Laboratory data

| compound | ordered moment [μB], experimental |
|---|---|
| Mn3ZnN (Mn_I site (two-thirds of Mn), low-temperature phase below 140 K, for Mn) | 0.61 |
| UCu5 (F-43m, powder, AuBe5 type, lowest temperature, single-q structure assumed, for U) | 1.6 |
| TmAl (Pbcm, site I, for Tm, 4.2 K) | 5.5 |
| MnO (for Mn) | 4.8 |
| Mn3GaC (Pm-3m, cubic perovskite type, ferromagnetic state, for Mn, 170 K) | 1.2 |
| Ni0.95Mn0.05 (in 20 kOe field, for Mn, 188 K) | 3 |
| MnSn2 (I4/mcm, CuAl2 (C16) type, for Mn, 77 K) | 2.4 |
| Mn (α, for Mn) | 0.5 |
| YCrO3 (Pnma, for Cr, 4.2 K) | 3 |
| Ni0.97S (B8, for Ni) | 1 |
| Mn (I-43m, α, site I, noncollinear structure, for Mn) | 1.9 |
| DyBa2Cu4O8 (powder, for Dy, along c, 0.05 K) | 5.3 |
| Cr (Im-3m, bcc, antiferromagnetic, bulk, for Cr) | 0.59 |
| Na2NiFeF7 (for Ni, 4.2 K) | 1.4 |
| Mn1.97Cr0.03Sb (tetragonal, Mn I site, for Mn) | 1.4 |
| Y3Co11B4 (Co 6i site, for Co, 2 K) | 0.7 |
| UOTe (P4/nmm, for U, 78 K) | 2.7 |
| Fe0.606Mn0.139Al0.255 (disordered, disordered alloy, for Fe) | 1.5 |
| SbNMn3 (T1 tetragonal (c/a > 1), Mn(I,II) sites, total moment, for Mn) | 4.3 |
| NaNiF3 (perovskite, for Ni) | 2.2 |
| Gd (local 4f moment by spin density integration, below saturation at unstated measurement temperature, excludes conduction electron polarization, for Gd) | 6.4 |
| La0.95Ba0.05Mn0.95Ti0.05O3 (Pnma, orthorhombic perovskite, antiferromagnetic component only, for Mn, 4.2 K) | 3.6 |
| Cr5Te6 (for Cr) | 2.7 |
| NiS (P63/mmc, NiAs type, for Ni, 4.2 K) | 1.7 |